Experimental results

When CsTeCl3 (congruent) is measured, the melting point is 594 °C.
Researchers measured BaZrO3 and found that its melting point is 2630 °C.
Researchers measured NH4H2AsO4 and found that its melting point is 300 °C.
When FeZn13 (ζ, monoclinic, incongruent (peritectic)) is measured, the melting point is 530 °C.